Experimental results

As measured, Na2B8O13 is found to have a melting point of 810 °C.

As measured, VF5 is found to have a melting point of 19 °C.

As measured, Bi2O3 is found to have a melting point of 804 °C.

CaB6 was studied experimentally, and its melting point equals 2230 °C.

BaNbCl7 (incongruent) was studied experimentally, and its melting point equals 268 °C.

N7P6Cl9 was studied experimentally, and its melting point equals 237.5 °C.

As measured, PrMg is found to have a melting point of 767 °C.

Mg2SiO4 (ceramic, forsterite) was studied experimentally, and its melting point equals 1885 °C.

Sm was studied experimentally, and its melting point equals 1072 °C.

Si2F6 (under pressure, sublimes at 1 atm) was studied experimentally, and its melting point equals -18.6 °C.

As measured, GdCl3(H2O)6 is found to have a melting point of 148 °C.

GaYb was studied experimentally, and its melting point equals 895 °C.

MnTiO3 (reported as congruent) was studied experimentally, and its melting point equals 1404 °C.

As measured, TaB2 is found to have a melting point of 3037 °C.

As measured, LiCl is found to have a melting point of 600 °C.

BaTiO3 was studied experimentally, and its melting point equals 1616 °C.

As measured, RhSb3 (Im-3, skutterudite) is found to have a melting point of 900 °C.

Li2CO3 was studied experimentally, and its melting point equals 732 °C.

IF7 (sublimes at 1 atm slightly below this) was studied experimentally, and its melting point equals 5.5 °C.

Se4S4 was studied experimentally, and its melting point equals 113 °C.

As measured, Na2GeO3(H2O)7 (orthorhombic) is found to have a melting point of 83 °C.

As measured, PF2Cl is found to have a melting point of -164.8 °C.

Li6.4Cd4.8Sn4Se16 (orthorhombic, congruent) was studied experimentally, and its melting point equals 787 °C.

As measured, (ZrO2)0.92(Y2O3)0.08 (cubic) is found to have a melting point of 2700 °C.